Experiment gives W5Si3 (tetragonal) a unit cell of a = 9.64 Å.

Experiment gives Ni0.6Ti0.4Fe2O4 (Fd-3m, polycrystal, spinel, 298 K) a unit cell of a = 8.4 Å.

Experiment gives EuBr3 (orthorhombic) a unit cell of a = 4.02 Å, b = 12.64 Å, c = 9.1 Å.

Experiments find that AlMoP2O9 (P4/ncc) has a unit cell of a = 8.18 Å, c = 8.7 Å.

Experiments find that Na3AgSnS4 (monoclinic) has a unit cell of a = 8.11 Å, b = 6.48 Å, c = 15.94 Å.

Experiments find that NdSrCrO4 (I4/mmm, K2NiF4 type) has a unit cell of a = 3.83 Å, c = 12.36 Å.

Experiment gives NaCa2Si5Al5O20(H2O)6 (thomsonite, orthorhombic) a unit cell of a = 13.07 Å, b = 13.07 Å, c = 13.23 Å.

Experiment gives CaMg(PO4)F (isokite) a unit cell of a = 6.91 Å, b = 8.75 Å, c = 6.52 Å.